Measured properties

[measured] Cs (for Cs-Cs): bond length = 5.235 Å
[measured] AgBr (fcc, for Ag-Br): bond length = 2.88 Å
[measured] FeF2 (P42/mnm, rutile, equatorial bond, four per octahedron, for Fe-F): bond length = 2.117 Å
[measured] TaO (Fm-3m, NaCl type, for Ta-O): bond length = 2.22 Å
[measured] FeSb2 (for Fe-Sb): bond length = 2.6 Å
[measured] Dy7C2I12 (R-3, shortest, cluster Dy, for Dy-I, 293 K): bond length = 3.0376 Å
[measured] GdAlO3 (Pnma, GdFeO3-type perovskite, mean over the BO6 octahedron, for Al-O): bond length = 1.905 Å
[measured] Ca3Al2Si3O12 (Ia-3d, grossular garnet, shorter of two Ca-O distances, for Ca-O, 298 K): bond length = 2.319 Å
[measured] LiCrS2 (P-3m1, ordered NiAs type, for Cr-S): bond length = 2.415 Å
[measured] SbSBr (shortest of three Sb-S, for Sb-S): bond length = 2.49 Å
[measured] CuS (P63/mmc, covellite, Cu(2) site, three bonds, for Cu-S): bond length = 2.3 Å
[measured] PH4I (for P-H): bond length = 1.39 Å
[measured] Sn2S3 (shortest bond at three-coordinate Sn(II), for Sn-S): bond length = 2.65 Å
[measured] DyMn2O5 (Pbam, Mn4+ site, octahedron, two bonds, for Mn-O): bond length = 1.873 Å
[measured] RhP3 (Im-3, skutterudite, shorter side of pnicogen rectangle, for P-P): bond length = 2.227 Å
[measured] K3Mn(CN)6 (P21/c, MDO2 monoclinic, C(2)-N(2), for C-N): bond length = 1.134 Å